Measurements on Cs yield a Young's modulus of 1.72 GPa.
Measurements on Au (293 K) yield a Young's modulus of 77.9 GPa.